{"formula": "CoSn3", "source": "experimental", "resistivity [μΩ cm]": 39}
{"formula": "Rh (residual resistivity subtracted, 295 K)", "source": "experimental", "resistivity [μΩ cm]": 4.8}
{"formula": "Cu0.626Pd0.374 (50 wt% Cu, 400 K)", "source": "experimental", "resistivity [μΩ cm]": 28.64}
{"formula": "HfC", "source": "experimental", "resistivity [μΩ cm]": 67}
{"formula": "U (electrical conductivity, 298 K)", "source": "experimental", "resistivity [μΩ cm]": 30.3}
{"formula": "Ba (polycrystal, 80 K)", "source": "experimental", "resistivity [μΩ cm]": 6.83}
{"formula": "Cs (Im-3m, bcc, solid at melting point, 301.8 K)", "source": "experimental", "resistivity [μΩ cm]": 22.2}
{"formula": "Cu0.925Au0.075 (293 K)", "source": "experimental", "resistivity [μΩ cm]": 5.28}
{"formula": "Cu0.4178Pd0.5822 (400 K)", "source": "experimental", "resistivity [μΩ cm]": 47.47}
{"formula": "Pb (electrical conductivity, high purity, 293 K)", "source": "experimental", "resistivity [μΩ cm]": 19.2}
{"formula": "Mo (average value for heating conductor, 1773 K)", "source": "experimental", "resistivity [μΩ cm]": 46.2}
{"formula": "Fe0.156Ni0.844 (15 wt% Fe, 273 K)", "source": "experimental", "resistivity [μΩ cm]": 12.6}
{"formula": "Cu (polycrystal, annealed copper standard (IACS) reference value, 293 K)", "source": "experimental", "resistivity [μΩ cm]": 1.7241}
{"formula": "Er (ideal, residual resistivity subtracted, 250 K)", "source": "experimental", "resistivity [μΩ cm]": 73}
{"formula": "Co (wrought metal, 293 K)", "source": "experimental", "resistivity [μΩ cm]": 6.24}
{"formula": "Zr (α hcp)", "source": "experimental", "resistivity [μΩ cm]": 40}
{"formula": "Ni2Si (293 K)", "source": "experimental", "resistivity [μΩ cm]": 20}
{"formula": "K (conductivity, rounded to integer)", "source": "experimental", "resistivity [μΩ cm]": 7.14}
{"formula": "NbN1.049 (51.2 at.% N, nitrided wire)", "source": "experimental", "resistivity [μΩ cm]": 220}
{"formula": "TiC0.89 (298 K)", "source": "experimental", "resistivity [μΩ cm]": 78}
{"formula": "Ag (bulk)", "source": "experimental", "resistivity [μΩ cm]": 1.6}
{"formula": "Rh (conductivity, 373 K)", "source": "experimental", "resistivity [μΩ cm]": 6.601}
{"formula": "Ir (293 K)", "source": "experimental", "resistivity [μΩ cm]": 4.9}
{"formula": "Mo2C (hexagonal, approximate, annealed at 2200 C for 4 h, along c)", "source": "experimental", "resistivity [μΩ cm]": 41}
{"formula": "Au (295 K)", "source": "experimental", "resistivity [μΩ cm]": 2.23}
{"formula": "U (polycrystal, α, 99.86% pure, rolled strip annealed at 800 °C then 8 h at 600 °C, 90 K)", "source": "experimental", "resistivity [μΩ cm]": 11.55}
{"formula": "Cr (bulk)", "source": "experimental", "resistivity [μΩ cm]": 12.9}
{"formula": "Co65Fe23Ni12 (film)", "source": "experimental", "resistivity [μΩ cm]": 21}
{"formula": "Zr (298 K)", "source": "experimental", "resistivity [μΩ cm]": 42.9}
{"formula": "Nd (polycrystal, 293 K)", "source": "experimental", "resistivity [μΩ cm]": 62.5}
{"formula": "Mg (electrical conductivity)", "source": "experimental", "resistivity [μΩ cm]": 4.55}
{"formula": "W (electrical conductivity)", "source": "experimental", "resistivity [μΩ cm]": 5.49}